Experimental results

| compound | heat capacity [cal/(mol K)], experimental |
|---|---|
| CuO (273 K) | 10 |
| SrCO3 (strontianite, 298 K) | 19 |
| Ag (mean over 0-100 C, 273 to 373 K) | 6 |
| CuBr (A, 298 K) | 13 |